The band gap in Na₄SnSe₄ amounts to 2.17 eV.

With a band gap of about 2.16 eV, Cs₂CdSn₃Se₈ is a semiconductor.